Laboratory data

When ZnSe ((110) face, fracture energy) is measured, the surface energy is 0.6 J/m².
When CaSO4(H2O)2 (selenite, in air, lamellar cleavage plane) is measured, the surface energy is 0.36 J/m².
Researchers measured MgO ((100) face, in air, 298 K) and found that its surface energy is 1.1 J/m².
Researchers measured NaCl ((100) face, halite) and found that its surface energy is 0.3 J/m².
When KCl ((100) face, fracture energy) is measured, the surface energy is 0.11 J/m².
Researchers measured Ni ((110) face, reported as surface stress, near melting point, in high vacuum, 1492 K) and found that its surface energy is 1.9 J/m².
When UO2 ((111) face, extrapolated to 0 K) is measured, the surface energy is 1.1 J/m².
When KCl ((100) face, fracture energy) is measured, the surface energy is 0.25 J/m².